Measured properties

In the laboratory, Si (for Ga) shows a diffusion prefactor D0 of 0.57 cm²/s.

According to lab measurements, ZnO (for Zn, 1273 to 1543 K) has a diffusion prefactor D0 of 1.3e-05 cm²/s.

In the laboratory, W (chemical diffusion, for H, 1103 to 2403 K) shows a diffusion prefactor D0 of 0.0041 cm²/s.

According to lab measurements, Fe (Fm-3m, γ, interstitial mechanism, for C) has a diffusion prefactor D0 of 0.23 cm²/s.